| formula | linear thermal expansion coefficient [10⁻⁶/K], measured |
|---|---|
| HfO2 (monoclinic, along c, 301 to 767 K) | 11.4 |
| LiSrAlF6 (Cr3+-doped laser crystal, along c) | -9 |
| SiC (along c) | 4.68 |
| PbSe (cubic, 300 K) | 19.4 |